Reported measurements

- Mn3Pt (Pm-3m, cubic): Néel temperature (experimental) 475 K
- La2CuO4: Néel temperature (experimental) 300 K
- Nb12O29: Néel temperature (experimental) 12 K
- La1.984Sr0.016CuO4 (approximate, from correlation length maximum): Néel temperature (experimental) 150 K
- YbFeO3 (orthoferrite): Néel temperature (experimental) 627 K
- La2CuO4 (approximate): Néel temperature (experimental) 320 K
- Er (incommensurate order; further transitions below): Néel temperature (experimental) 85 K
- FeCO3: Néel temperature (experimental) 38 K
- RbCuAl(PO4)2 (weak ferromagnetic component): Néel temperature (experimental) 10.5 K
- Cr (bcc): Néel temperature (experimental) 310 K
- Na4(AlSiO4)3 (sodalite): Néel temperature (experimental) 48 K
- FeF3 (rhombohedral): Néel temperature (experimental) 360 K